Na2N2O3 (1s, N bonded to one O (ON*NO2), for N) by measurement -> core-level binding energy 400.9 eV
B7O (hexagonal, 1s, lowest of three components, for B) by measurement -> core-level binding energy 186.94 eV
Cd (3d3/2, for Cd) by measurement -> core-level binding energy 411 eV
Ti3AlC2 (Al 2p, for Al) by measurement -> core-level binding energy 71.9 eV
Zr (3s (M1), relative to Fermi level, for Zr) by measurement -> core-level binding energy 431 eV
LaMnO3 (powder, perovskite, Mn 2p3/2, deconvoluted Mn4+ component, for Mn) by measurement -> core-level binding energy 643 eV
SrF2 (powder, 3d5/2, Ce,Eu-doped nanophosphor, for Sr) by measurement -> core-level binding energy 133.5 eV
Cu2ZnSnS4 (2p3/2, main peak, for Cu) by measurement -> core-level binding energy 932.13 eV
KCl (2p3/2, for K) by measurement -> core-level binding energy 292.8 eV
SrO (O 1s, for O) by measurement -> core-level binding energy 530.2 eV
Cu (3s, for Cu) by measurement -> core-level binding energy 123 eV
PdCl2 (3d3/2, referenced to C 1s 285.0 eV, for Pd) by measurement -> core-level binding energy 343.6 eV
Lu (3p1/2, for Lu) by measurement -> core-level binding energy 2264 eV
RbI (3p3/2, for I) by measurement -> core-level binding energy 873.5 eV
MgBr2(H2O)6 (Mg 1s, for Mg) by measurement -> core-level binding energy 1305.3 eV
Fe2O3 (Fe 3p, C 1s reference 285 eV, for Fe) by measurement -> core-level binding energy 55.9 eV